Values from experiment

compound	band gap (experimental) [eV]
GaN (P63mc, wurtzite, direct, excitonic gap plus exciton binding energy, photoluminescence, 1.6 K)	3.5
GaN (P63mc, wurtzite, direct, approximate)	3.5
Ga2O3 (β)	4.9
GeS (Pnma, B16)	1.8